Laboratory data

In the laboratory, SiC (ceramic) shows a linear thermal expansion coefficient of 4.32 10⁻⁶/K.
In the laboratory, NaCl (rock salt, 313 K) shows a linear thermal expansion coefficient of 40.4 10⁻⁶/K.
In the laboratory, Pb (cast, 103 K) shows a linear thermal expansion coefficient of 24 10⁻⁶/K.
In the laboratory, AlN (ceramic, 298 to 773 K) shows a linear thermal expansion coefficient of 4.4 10⁻⁶/K.